Experimental results

Cr (at 162.9 nm, 298 K) | experimental | extinction coefficient 1.2
Al (at 633 nm) | experimental | extinction coefficient 7.6
Hf (at 124 nm, in the basal plane) | experimental | extinction coefficient 1.2
Cr (at 10600 nm) | experimental | extinction coefficient 23
NaF (film, at 240 nm) | experimental | extinction coefficient 0.009
Bi (yellow light) | experimental | extinction coefficient 3.7
V (at 633 nm) | experimental | extinction coefficient 3
V (at 12398 nm) | experimental | extinction coefficient 46
InSb (at 387.5 nm) | experimental | extinction coefficient 2.1
Mn (at 548.6 nm) | experimental | extinction coefficient 3.3
GaP (at 413.3 nm) | experimental | extinction coefficient 0.22
Tb (at 488 nm) | experimental | extinction coefficient 1.9
Co (at 1500 nm) | experimental | extinction coefficient 6.7
InP (at 200 nm, 300 K) | experimental | extinction coefficient 2
Au (at 450 nm) | experimental | extinction coefficient 1.8
Au (at 405 nm) | experimental | extinction coefficient 1.9
Ag (at 500 nm) | experimental | extinction coefficient 3.1
Sr (film, at 404.6 nm, evaporated) | experimental | extinction coefficient 1.3
Sn (Fd-3m, at 10000 nm, gray) | experimental | extinction coefficient 0.8
Al (film, at 550 nm, wavelength approximate) | experimental | extinction coefficient 5.7
Sb (at 650 nm, in the basal plane) | experimental | extinction coefficient 3.8
Pt (at 633 nm) | experimental | extinction coefficient 4.2
Tb22Fe67Co11 (amorphous, film, at 780 nm) | experimental | extinction coefficient 3.5
Ag (film, at 400 nm, evaporated) | experimental | extinction coefficient 1.9
AlN (at 10600 nm) | experimental | extinction coefficient 0.035
GaP (at 10600 nm, 298 K) | experimental | extinction coefficient 0.002
Si (at 365 nm) | experimental | extinction coefficient 2.6
InAs (at 28570 nm) | experimental | extinction coefficient 0.0055
InP (at 539.1 nm) | experimental | extinction coefficient 0.42
Cr (at 409 nm, 298 K) | experimental | extinction coefficient 3.7
Ge (at 206.6 nm) | experimental | extinction coefficient 2.8
Pt (at 404 nm) | experimental | extinction coefficient 3